| composition | density [g/cm³], experimental |
|---|---|
| GdSF (P4/nmm, tetragonal PbFCl type) | 6.8 |
| Cu2CdSiS4 (low-temperature, orthorhombic) | 4.3 |
| ZnO (P63mc, wurtzite) | 5.7 |
| Cu1.97La6Si2S14 (hexagonal, calculated from X-ray cell, 100 K) | 4.5 |
| Fe (commercially pure (Armco or Norway) iron, approximate average) | 7.8 |
| VF3 (R-3c) | 3.4 |
| Ho (hexagonal close packed, 298 K) | 8.8 |
| Bi | 9.8 |
| SrAl(OH)F4(H2O) (tikhonenkovite) | 3.3 |
| KAlSi3O8 (orthoclase, printed as specific gravity) | 2.6 |
| Fe3O4 (Fd-3m, magnetite (inverse spinel)) | 5.2 |
| TlGaSe2 (C2/c, monoclinic) | 6.4 |
| BeAl2O4 (chrysoberyl, synthetic alexandrite, specific gravity) | 3.7 |
| HfC (X-ray (theoretical) density) | 13 |
| Be (given as specific gravity, 298 K) | 1.8 |
| CuSiO3(H2O) (R-3, dioptase) | 3.3 |
| LiNO3 (hexagonal, 293 K) | 2.4 |
| K4.5Sn4(OH)0.5(NH3)1.75 (P21/c) | 3.1 |
| Ca6Al2(SO4)3(OH)12(H2O)26 (ettringite, given as specific gravity) | 1.8 |
| FeCr2O4 (chromite, spinel, 298 K) | 5.1 |
| Pb3(AsO4)2 (P21/c) | 7.8 |
| Cu2CdSnSe4 (tetragonal) | 5.8 |
| MnWO4 (huebnerite, specific gravity of mineral, 298 K) | 7.1 |
| InSe (R3m, rhombohedral) | 5.5 |
| Ca5(PO4)3Cl (chlorapatite, monoclinic, natural mineral, minor F and OH) | 3.2 |
| Pb (fcc, solid at melting point, 600 K) | 11 |
| Na2ZrSi3O9(H2O)2 (catapleiite) | 2.8 |
| Cr2O3 (R-3c, eskolaite) | 5.2 |
| Zr (hcp, low hafnium content) | 6.5 |
| CoGe1.5Se1.5 (rhombohedral) | 6.6 |
| CeS (cubic, theoretical density) | 6 |
| Eu5Pb3 (I4/mcm, W5Si3 type) | 8.3 |